| composition | saturation moment per atom [μB], lab-measured |
|---|---|
| Co2ZrAl (Heusler) | 0.198 |
| Y6Fe23 | 1.3 |
| Fe3O4 (magnetite, spinel, from saturation magnetisation) | 0.6 |
| Fe (low-temperature saturation value) | 2.22 |
| Fe (Im-3m, bcc, from saturation magnetisation at 0 K, 0 K) | 2.2 |
| Gd (α, ferromagnetic moment near 0 K, along 30 deg to c) | 7.63 |
| Fe1.5Cr(CN)6(H2O)7.5 (before irradiation, 5 K) | 0.178 |
| MnAs (NiAs type) | 1.7 |
| Rh0.6Ni1.4MnSn (Fm-3m, L2_1 Heusler) | 1.01 |
| Ni (Fm-3m, film, fcc, strained 50 Å layer between Cu layers on Si(001), 298 K) | 0.53 |
| Mg0.9Zn0.1Fe2O4 (spinel) | 0.286 |
| Lu2Fe17N2.6 (nitrogen content approximate, 4.2 K) | 1.81 |
| Co (bulk) | 1.7 |
| Fe3O4 | 0.607 |
| Gd (α, 0 K) | 7.63 |
| BaFe12O19 (hexaferrite) | 0.622 |
| MnFe2O4 (Fd-3m, spinel, about 80% normal spinel) | 0.65 |
| Co2FeGa (at 4.2 or 5 K) | 1.29 |
| Co2MnAl (B2/L2_1) | 1 |
| MnSb (P63/mmc, NiAs type) | 1.75 |
| Y3Fe4.5Ni0.5O11.5F0.5 (Ia-3d, garnet, 0 K) | 0.3 |
| EuO | 3.45 |
| Ni (Fm-3m, fcc, 0 K) | 0.61 |
| Fe0.67Co0.33 | 2.44 |
| CuCr2O4 | 0.0557 |
| Gd (α, near 0 K) | 7.63 |
| Fe3O4 (Fd-3m, inverse spinel) | 0.583 |
| Co2VSn (Fm-3m, L2_1) | 0.3 |
| Y3CoFe3SiO12 (Ia-3d, garnet, extrapolated to infinite field and 0 K, 0 K) | 0.0335 |
| Co2TiAl (Fm-3m, L2_1) | 0.177 |
| CrTe (0 K) | 1.2 |
| MnFe2O4 (Fd-3m, powder, spinel, at 10 kOe, quenched from 1300 C, slight excess oxygen, 4.2 K) | 0.643 |